Measured properties

Measurements on Na0.5Bi4.5Ti4O15 (ceramic, doped with 0.375 wt% MnCO3) yield a piezoelectric coefficient d33 of 28 pC/N.

By experiment, one obtains for PbZr0.52Ti0.48O3 (film, oriented film on substrate, along [111]) a piezoelectric coefficient d33 of 86.4 pC/N.

Measurements on ((K0.5Na0.5)0.95Li0.05Nb0.93Sb0.07O3)0.98(BaZrO3)0.02 (ceramic, 001-textured, F001 85%) yield a piezoelectric coefficient d33 of 234 pC/N.

Measurements on Bi0.875Sm0.125FeO3 (tetragonal) yield a piezoelectric coefficient d33 of 29 pC/N.

Measurements on Bi0.5Na0.385K0.115TiO3 (with excess Bi) yield a piezoelectric coefficient d33 of 207 pC/N.

By experiment, one obtains for CdS (P63mc, wurtzite) a piezoelectric coefficient d33 of 10.32 pC/N.

Measurements on Ba0.85Ca0.15Ti0.9Zr0.1O3 (ceramic, rhombohedral-tetragonal phase boundary, 298 K) yield a piezoelectric coefficient d33 of 620 pC/N.

Measurements on Pb(Mg0.3333Nb0.6667)0.7Ti0.3O3 (ceramic, after DC poling) yield a piezoelectric coefficient d33 of 420 pC/N.

By experiment, one obtains for Ba0.85Ca0.15Ti0.9Zr0.1O3 (ceramic, rhombohedral-orthorhombic-tetragonal phase boundary, 298 K) a piezoelectric coefficient d33 of 572 pC/N.

By experiment, one obtains for PbMg0.3Nb0.6Ti0.1O3 (field-induced, maximum, at 3.7 kV/cm bias) a piezoelectric coefficient d33 of 1300 pC/N.

By experiment, one obtains for ZnO (point group 6mm) a piezoelectric coefficient d33 of 10.6 pC/N.

Measurements on K0.475Na0.475Li0.05Nb0.95Ta0.05O3 (ceramic, perovskite, poled ceramic, 298 K) yield a piezoelectric coefficient d33 of 195 pC/N.

By experiment, one obtains for (K0.44Na0.52Li0.04)(Nb0.84Ta0.10Sb0.06)O3 (ceramic, textured ceramic) a piezoelectric coefficient d33 of 416 pC/N.

Measurements on PbZr0.95Ti0.05O3 (ceramic, poled, doped with 0.8 mol% WO3) yield a piezoelectric coefficient d33 of 63 pC/N.

By experiment, one obtains for BaTiO3 (tetragonal, poled multidomain, 90° domain size 6 um, along [111], 298 K) a piezoelectric coefficient d33 of 331 pC/N.

Measurements on PbIn0.18Mg0.1Nb0.38Ti0.34O3 (ceramic, textured, F001 95%, along [001]) yield a piezoelectric coefficient d33 of 780 pC/N.